- YFe4Al8 (I4/mmm, CeMn4Al8 type (ordered ThMn12)): unit cell (experimental) a = 8.72 Å, c = 5.04 Å
- H2 (solid, 2 K): unit cell (experimental) a = 3.76 Å, c = 6.13 Å
- Dy3Al5O12 (Ia-3d, garnet): unit cell (experimental) a = 12.042 Å
- RuSr2GdCu2O8 (ceramic): unit cell (experimental) a = 3.838 Å
- K5In3F14 (P4/mnc, chiolite type): unit cell (experimental) a = 7.933 Å, c = 11.882 Å
- NH4I (Pm-3m, B2, below -13 C): unit cell (experimental) a = 4.38 Å
- B12C2Al: unit cell (experimental) a = 5.65 Å, c = 12.39 Å
- TlBa2CaCu2O7 (P4/mmm): unit cell (experimental) a = 3.857 Å, c = 12.754 Å
- Li4Zr(S2O7)4: unit cell (experimental) a = 18.285 Å, b = 7.401 Å, c = 16.589 Å
- LiK2Bi(NO2)6 (Fm-3, K3Co(NO2)6 type): unit cell (experimental) a = 10.54 Å
- SbTe (P-3m1, BiSe type): unit cell (experimental) a = 4.26 Å, c = 23.9 Å
- ZnO (P63mc, ceramic, wurtzite, Al-doped bulk pellet, 300 K): unit cell (experimental) a = 3.25 Å, c = 5.2 Å
- H2O (F-43m, ice Ic (cubic), 143 K): unit cell (experimental) a = 6.35 Å
- K2ReCl6 (Fm-3m, K2PtCl6 type): unit cell (experimental) a = 9.86 Å
- Tc (P63/mmc, hcp, 99Tc isotope): unit cell (experimental) a = 2.735 Å, c = 4.388 Å
- Ni10P3Sn5 (Ni10P3Sn5 type, triclinic): unit cell (experimental) a = 6.455 Å